Measured properties

composition	vacancy migration energy (lab-measured) [eV]
Cu (fcc)	0.8
MgO (slower vacancy species, probably oxygen; ORNL MgO, electron irradiation, for O)	1.9
W (Im-3m, bcc)	1.5